Laboratory data

compound, source, transverse speed of sound [m/s]
"SiO2 (amorphous, fused silica, approximate typical value, 298 K)", measured, 3800
Gd, measured, 1680
"Rb (Im-3m, bcc)", measured, 770
"Zn4Si2O7(OH)2(H2O) (hemimorphite, single observed shear mode, near a-c plane; along = direction cosines, along [-0.938,0.021,0.345], 298 K)", measured, 3066